Reported measurements

Researchers measured K2Ca(CO3)2 (at 589 nm, in the basal plane) and found that its refractive index is 1.53.
Researchers measured ZnCO3 (R-3c, at 535 nm, smithsonite, in the basal plane) and found that its refractive index is 1.855.
Researchers measured K2Co(SO4)2(H2O)6 (at 486 nm, monoclinic, least principal value) and found that its refractive index is 1.4861.
When Gd2SiO5 (at 430 nm, at emission peak wavelength) is measured, the refractive index is 1.85.
When As2S3 (at 671 nm, orpiment, Li line, middle principal value) is measured, the refractive index is 2.8.
Researchers measured KLi3Sn2Si12O30 (at 589 nm, brannockite, in the basal plane) and found that its refractive index is 1.567.
When MnCO3 (at 589 nm, rhodochrosite, least principal value) is measured, the refractive index is 1.597.
When MgAl2O4 (spinel) is measured, the refractive index is 1.72.
Researchers measured TiO2 (I41/amd, anatase, average index, visible light) and found that its refractive index is 2.52.
Researchers measured AgCl (at 589 nm, cerargyrite, cubic, natural mineral) and found that its refractive index is 2.07.
Researchers measured Gd3Ga5O12 (Ia-3d, garnet) and found that its refractive index is 2.02.
Researchers measured LiF (at 120 nm) and found that its refractive index is 1.64.